Values from experiment

## Ni (high-purity, 100 K)
Experimental results
thermal conductivity: 1.64 W/(cm K)

## Ni (at least 99.9% pure, 1400 K)
Experimental results
thermal conductivity: 0.804 W/(cm K)

## TiNi (B2 (parent phase), near-equiatomic alloy, typical value)
Experimental results
thermal conductivity: 0.18 W/(cm K)

## PuS (Fm-3m, NaCl type, 873 K)
Experimental results
thermal conductivity: 0.141 W/(cm K)

## Mg (hcp, 298 K)
Experimental results
thermal conductivity: 1.5 W/(cm K)

## Hf (polycrystal, crystal bar containing 2% Zr, 573 K)
Experimental results
thermal conductivity: 0.21 W/(cm K)

## GaN (P63mc, wurtzite, very high quality template, 298 K)
Experimental results
thermal conductivity: 2.3 W/(cm K)

## Ca0.099Ba0.901TiO3 (specimen density 5.6 g/cm3, 422.7 K)
Experimental results
thermal conductivity: 0.0305 W/(cm K)